[experimental] Na4ThF8 (cubic): unit cell = a = 11.04 Å
[experimental] Fe(OH)Cl (beta): unit cell = a = 5.93 Å, b = 6.66 Å, c = 11.33 Å
[experimental] LaB6 (simple cubic): unit cell = a = 4.157 Å
[experimental] Cu2SnS3 (mohite, triclinic cell): unit cell = a = 6.64 Å, b = 11.51 Å, c = 19.93 Å
[experimental] U0.5Th0.5O2 (Fm-3m, fluorite): unit cell = a = 5.524 Å
[experimental] AgFeSe2 (tetragonal, 298 K): unit cell = a = 6.58 Å, c = 8.96 Å
[experimental] LiNb3O8 (monoclinic): unit cell = c = 7.457 Å
[experimental] K2Se (Fm-3m, fluorite): unit cell = a = 7.68 Å
[experimental] ThPtGa (P-62m, Fe2P type, along a): unit cell = a = 7.297 Å
[experimental] MnO2 (nsutite (γ)): unit cell = a = 4.45 Å, b = 9.305 Å, c = 2.85 Å
[experimental] Na5P3O10(H2O)6: unit cell = a = 10.37 Å, b = 9.848 Å, c = 7.615 Å
[experimental] NH4Al(SO4)2(H2O)12 (cubic (ammonia alum)): unit cell = a = 12.24 Å